Experimental results

According to lab measurements, MgCl2(H2O)6 (C2/m, bischofite, 298 K) has a standard entropy of 366 J/(mol K).

According to lab measurements, PbSiO3 (298 K) has a standard entropy of 110 J/(mol K).

In the laboratory, CaO (rock-salt, 298 K) shows a standard entropy of 40 J/(mol K).

According to lab measurements, HgI2 (tetragonal, 298 K) has a standard entropy of 171 J/(mol K).

According to lab measurements, CuCl2 (α, 298.15 K) has a standard entropy of 108 J/(mol K).

According to lab measurements, HgS (black, cubic, 298 K) has a standard entropy of 83 J/(mol K).

In the laboratory, Dy2O3 (298 K) shows a standard entropy of 150 J/(mol K).

In the laboratory, NiF2 (tetragonal, 298 K) shows a standard entropy of 74 J/(mol K).

In the laboratory, SrBr2 (298 K) shows a standard entropy of 143 J/(mol K).

In the laboratory, CoS shows a standard entropy of 55 J/(mol K).

In the laboratory, Rb (Im-3m, bcc, 298 K) shows a standard entropy of 77 J/(mol K).

In the laboratory, CaFeSi2O6 (hedenbergite, 298 K) shows a standard entropy of 174 J/(mol K).

According to lab measurements, Mg2SiO4 (wadsleyite (β), 298 K) has a standard entropy of 86 J/(mol K).

According to lab measurements, CaZrO3 (orthorhombic) has a standard entropy of 100 J/(mol K).

According to lab measurements, KAl3Si3O10(OH)2 (muscovite, 298.15 K) has a standard entropy of 305 J/(mol K).

In the laboratory, RbF (298 K) shows a standard entropy of 78 J/(mol K).